Reported measurements

Experiment gives GaP (along [111], heavy holes, 300 K) a hole mass of 0.67 m_e.
Experiment gives Ge (Fd-3m, diamond, 300 K) a hole mass of 0.37 m_e.
Experiment gives Ge (heavy holes, 4 K) a hole mass of 0.35 m_e.
Experiments find that InP (F-43m, zinc blende, heavy holes, 300 K) has a hole mass of 0.64 m_e.
Experiment gives MnTe (hexagonal, p-type, low resistivity, along c, 80 K) a hole mass of 1 m_e.
Experiment gives InSb (heavy holes) a hole mass of 0.34 m_e.
Experiment gives GaAs (F-43m, zinc blende) a hole mass of 0.5 m_e.
Experiment gives InAs (zincblende, light holes, 300 K) a hole mass of 0.026 m_e.